According to lab measurements, La0.18Y1.82O3 (ceramic, cubic) has a melting point of 2464 °C.

According to lab measurements, Po (approximate) has a melting point of 255 °C.

According to lab measurements, KAlSiO4 (kalsilite, congruent) has a melting point of 1800 °C.

In the laboratory, K2CO3 (decomposes below melting point) shows a melting point of 896 °C.

In the laboratory, Ni(NO3)2(H2O)6 (melts in its water of crystallisation) shows a melting point of 55.5 °C.

In the laboratory, Mn (δ, bcc) shows a melting point of 1245 °C.

According to lab measurements, TiC0.79 (Fm-3m, rock salt, congruent maximum, at 44 at.% C) has a melting point of 3067 °C.

According to lab measurements, Tl4PbTe3 (congruent) has a melting point of 594 °C.

According to lab measurements, HfBr4 has a melting point of 420 °C.

In the laboratory, LuCl3 (C2/m) shows a melting point of 892 °C.

In the laboratory, Eu(NO3)3(H2O)6 shows a melting point of 85 °C.

In the laboratory, Rb3ThF7 shows a melting point of 973 °C.

In the laboratory, Mo6Co7 (R-3m, W6Fe7 type (D8_5), incongruent, peritectic) shows a melting point of 1550 °C.

According to lab measurements, Fe2O3 (hematite, in oxidising atmosphere) has a melting point of 1570 °C.

According to lab measurements, Cr2O3 has a melting point of 2450 °C.

In the laboratory, KAlSiO4 shows a melting point of 1749 °C.

According to lab measurements, TiC (ceramic, 98% pure) has a melting point of 3140 °C.

In the laboratory, Tl (β bcc) shows a melting point of 303 °C.

In the laboratory, MnV2O6 (MnV2O6 I, brannerite type, with partial decomposition to Mn2V2O7) shows a melting point of 805 °C.

In the laboratory, K0.5Na0.5NO3 (solid solution at melting-curve minimum) shows a melting point of 223 °C.

In the laboratory, PuC (face-centred cubic) shows a melting point of 1654 °C.

In the laboratory, LaCl3(H2O)6 shows a melting point of 70 °C.

In the laboratory, InF3 (hexagonal) shows a melting point of 1172 °C.

In the laboratory, As2S2 (β (black)) shows a melting point of 308.5 °C.

In the laboratory, FeO (Fm-3m, NaCl type) shows a melting point of 1370 °C.

In the laboratory, Bi2O3 shows a melting point of 825 °C.

According to lab measurements, H2O (ice, at 1 atm) has a melting point of 0.003 °C.

According to lab measurements, NH4NbCl6 has a melting point of 295 °C.

In the laboratory, CuBr shows a melting point of 490 °C.

In the laboratory, CaSO4 (anhydrite) shows a melting point of 1450 °C.

In the laboratory, CaCl2 (Pnnm, orthorhombic) shows a melting point of 782 °C.

In the laboratory, EuI2 shows a melting point of 541 °C.